Experimental results

Cr (699 K) was studied experimentally, and its thermal conductivity equals 76 W/(m K).
As measured, LiLuF4 (I41/a, in the basal plane, 300 K) is found to have a thermal conductivity of 5 W/(m K).
As measured, Cd (173 K) is found to have a thermal conductivity of 100.3 W/(m K).
H2 (solid, normal hydrogen, at triple point, 13.957 K) was studied experimentally, and its thermal conductivity equals 0.9 W/(m K).
As measured, MgO (ceramic, brick, density 3500 kg/m3, 873.15 K) is found to have a thermal conductivity of 11.63 W/(m K).
As measured, Cu (oxygen-free copper, RRR about 100, 295 K) is found to have a thermal conductivity of 397 W/(m K).
H2 (solid, para-hydrogen with 0.5% ortho, 3 K) was studied experimentally, and its thermal conductivity equals 150 W/(m K).
MgO (ceramic, 3-7% porosity, 373 K) was studied experimentally, and its thermal conductivity equals 34.3 W/(m K).
As measured, S (monoclinic, 373 K) is found to have a thermal conductivity of 0.159 W/(m K).
MgO (ceramic, rough typical value) was studied experimentally, and its thermal conductivity equals 30 W/(m K).
As measured, Hf (hexagonal, 293 K) is found to have a thermal conductivity of 22 W/(m K).
Al0.17Ga0.83N (film, cross-plane, 65 nm thick film, 773 K) was studied experimentally, and its thermal conductivity equals 7 W/(m K).